Values from experiment

- Na4Ti2Si8O22(H2O)5 (penkvilksite-1M): unit cell (measured) a = 8.96 Å, b = 8.73 Å, c = 7.39 Å
- ZnS (4H): unit cell (measured) a = 3.814 Å, c = 12.46 Å
- Na3BO3: unit cell (measured) a = 5.687 Å, b = 7.53 Å, c = 9.993 Å
- (NH4)Al(SO4)2(H2O)12 (α-type alum): unit cell (measured) a = 12.24 Å
- CdSeO3 (orthorhombic, Pnma setting): unit cell (measured) a = 6.277 Å, b = 8.085 Å, c = 5.294 Å
- Nb5Si3 (P63/mcm, γ, Mn5Si3 type (D88)): unit cell (measured) a = 7.536 Å, c = 5.248 Å
- NbSi2 (hexagonal): unit cell (measured) c = 6.592 Å
- PdAsSe (cobaltite type): unit cell (measured) a = 6.092 Å
- Li3P (hexagonal): unit cell (measured) a = 4.273 Å, c = 7.594 Å
- Cs2MoO(O2)Cl4 (Fm-3m, K2PtCl6 type): unit cell (measured) a = 10.18 Å
- MnGa2O4 (Fd-3m, partly inverse spinel, inversion parameter 0.10): unit cell (measured) a = 8.435 Å
- Na2GeO3 (orthorhombic): unit cell (measured) a = 6.218 Å, b = 10.88 Å, c = 4.926 Å
- Fe1.5B11W7.5 (CrB type): unit cell (measured) a = 3.155 Å, b = 8.345 Å, c = 3.045 Å
- La1.8Ba1.2CuO4.98 (P4/mbm, powder, tetragonal La2BaCuO5 type): unit cell (measured) a = 6.877 Å, c = 5.877 Å
- Tl8.37Sn1.63Te6 (tetragonal): unit cell (measured) a = 8.85 Å, c = 13.059 Å
- FeSbO4 (tetragonal): unit cell (measured) a = 4.632 Å
- Mg3(OH)F(SO4)(B(OH)4)2 (sulfoborite): unit cell (measured) a = 10.132 Å, b = 12.537 Å, c = 7.775 Å
- InAs (293 K): unit cell (measured) a = 6.04 Å
- Rb2FeF4 (tetragonal): unit cell (measured) c = 13.38 Å
- (NH4)2LiBi(NO2)6 (cubic): unit cell (measured) a = 10.63 Å
- Mg1.87Fe0.13SiO4 (forsterite, 293 K): unit cell (measured) a = 10.216 Å, b = 5.991 Å, c = 4.762 Å
- CePt3B (P4mm, powder, tetragonal, 15.3 K): unit cell (measured) a = 3.994 Å, c = 5.062 Å
- CsMnF3 (Pm-3m, cubic perovskite, metastable high-pressure phase): unit cell (measured) a = 4.331 Å
- Zn(MnO4)2(H2O)6 (H4_11 type): unit cell (measured) a = 15.61 Å, c = 5.24 Å